compound, source, thermal conductivity [W/(m K)]
Zr (1500 K), lab-measured, 29
"Al2O3 (R-3c, sapphire, along c, 473 K)", lab-measured, 21
"ZnSb (p-type, 300 K)", lab-measured, 3.7
"Sn (β (tetragonal), 300 K)", lab-measured, 66
"SiC (ceramic, rough typical value)", lab-measured, 100
"LiSrAlF6 (P-31c, along c)", lab-measured, 3.1
La0.9Pb0.1CoO3 (575 K), lab-measured, 0.8
Ge (73 K), lab-measured, 310
"NbBe12 (tetragonal, 1144 K)", lab-measured, 31
"Al2O3 (ceramic, 99.5% purity, 773 K)", lab-measured, 9
"C (pyrolytic graphite, in the basal plane, 298 K)", lab-measured, 500
"BeO (ceramic, sintered, specific gravity 2.90, 1073 K)", lab-measured, 29